Reported measurements

In the laboratory, Co2Cr0.6Fe0.4Al (Pm-3m, film, B2, 298 K) shows a spin-wave stiffness of 203 meV Å². According to lab measurements, Co2MnSi (Fm-3m, film, L2_1, 298 K) has a spin-wave stiffness of 575 meV Å². In the laboratory, Fe70Ni20Zr10 (amorphous) shows a spin-wave stiffness of 113 meV Å². According to lab measurements, Fe80B20 (amorphous) has a spin-wave stiffness of 91 meV Å². In the laboratory, Fe0.05Ni0.95 (293 K) shows a spin-wave stiffness of 365 meV Å². In the laboratory, Fe20Ni60B20 (amorphous, film, sputtered, from high-field paraeffect) shows a spin-wave stiffness of 109 meV Å². According to lab measurements, Fe0.198Ni0.802 (extrapolated to 0 K, 0 K) has a spin-wave stiffness of 390 meV Å². In the laboratory, Co (hcp, D0, low-temperature limit) shows a spin-wave stiffness of 580 meV Å². According to lab measurements, Co (P63/mmc, hcp) has a spin-wave stiffness of 580 meV Å². According to lab measurements, Co75P25 (amorphous, 4.2 K) has a spin-wave stiffness of 138 meV Å². In the laboratory, Fe0.6Ni0.4 (293 K) shows a spin-wave stiffness of 140 meV Å². In the laboratory, Fe0.67Co0.33Ti shows a spin-wave stiffness of 132 meV Å². According to lab measurements, Fe81B10Si9 (amorphous) has a spin-wave stiffness of 192 meV Å². In the laboratory, Ni (D0, low-temperature limit) shows a spin-wave stiffness of 422 meV Å².